Researchers measured Yb (Fm-3m, fcc, for Yb-Yb, 298 K) and found that its bond length is 3.879 Å.

When (NbSe4)3I (P4/mnc, within Se2 pair, for Se-Se) is measured, the bond length is 2.34 Å.